{"formula": "Y4Al2O9", "source": "experimental", "melting point [°C]": 2020}
{"formula": "Nb2O5", "source": "experimental", "melting point [°C]": 1530}
{"formula": "UAl2 (congruent)", "source": "experimental", "melting point [°C]": 1590}
{"formula": "Os (P63/mmc, hcp)", "source": "experimental", "melting point [°C]": 3040}
{"formula": "Ag", "source": "experimental", "melting point [°C]": 955}
{"formula": "ZrBr4 (sublimes at 1 atm, melts under pressure)", "source": "experimental", "melting point [°C]": 450}
{"formula": "BaAl (incongruent)", "source": "experimental", "melting point [°C]": 730}
{"formula": "LiF", "source": "experimental", "melting point [°C]": 843}